Reported measurements

- FeS (298 K): formation enthalpy (experimental) -22 kcal/mol
- PuF4 (298 K): formation enthalpy (experimental) -425 kcal/mol
- Fe0.95O (wüstite, 298 K): formation enthalpy (experimental) -64 kcal/mol
- U3O8 (298 K): formation enthalpy (experimental) -854 kcal/mol
- NH4N3 (solid, 298 K): formation enthalpy (experimental) 28 kcal/mol
- CsO2 (298 K): formation enthalpy (experimental) -68 kcal/mol
- P2O5 (298 K): formation enthalpy (experimental) -369 kcal/mol
- LiOH: formation enthalpy (experimental) -117 kcal/mol
- ZnO (P63mc, wurtzite): formation enthalpy (experimental) -83 kcal/mol
- TiC (298 K): formation enthalpy (experimental) -44 kcal/mol
- ZrC0.710: formation enthalpy (experimental) -33 kcal/mol
- CdSb (298 K): formation enthalpy (experimental) -3.2 kcal/mol
- Rb2O (298 K): formation enthalpy (experimental) -80 kcal/mol
- NbBr5: formation enthalpy (experimental) -135 kcal/mol
- U3O8 (α, 298 K): formation enthalpy (experimental) -854 kcal/mol
- Hg2Na (298 K): formation enthalpy (experimental) -19 kcal/mol
- PBr5: formation enthalpy (experimental) -59 kcal/mol
- MgAl2O4 (Fd-3m, spinel, 298.15 K): formation enthalpy (experimental) -553 kcal/mol
- WO2Br2 (298 K): formation enthalpy (experimental) -170 kcal/mol
- BaWO4 (298 K): formation enthalpy (experimental) -408 kcal/mol
- AgSCN: formation enthalpy (experimental) 22 kcal/mol
- Cu3As (298 K): formation enthalpy (experimental) -2.8 kcal/mol
- Fe(OH)3 (298 K): formation enthalpy (experimental) -202 kcal/mol
- BaF2 (298 K): formation enthalpy (experimental) -287 kcal/mol